Values from experiment

## Fe3Al2(SiO4)3 (almandine (cubic garnet))
Measured results
density: 4.3 g/cm³

## Ca(Nd0.5Ta0.5)O3 (perovskite-type)
Measured results
density: 6.3 g/cm³

## Si (one value listed for both Si and polysilicon)
Measured results
density: 2.3 g/cm³

## MnFe2O4 (spinel)
Measured results
density: 5 g/cm³

## W2C (hexagonal (L'3), X-ray density)
Measured results
density: 17 g/cm³

## Mg3Si2O5(OH)4 (chrysotile, asbestos fibre, typical value)
Measured results
density: 2.5 g/cm³

## Pd2As (palladoarsenide)
Measured results
density: 10 g/cm³

## BiI3 (hexagonal layered)
Measured results
density: 5.8 g/cm³

## Ag2Se (P212121, orthorhombic, 473 K)
Measured results
density: 8 g/cm³

## CuLuPbS3 (orthorhombic, calculated from X-ray cell)
Measured results
density: 7.1 g/cm³

## Rb2ThO3 (rhombohedral, experimental density)
Measured results
density: 6.2 g/cm³

## MgHPO4(H2O)3 (orthorhombic)
Measured results
density: 2.1 g/cm³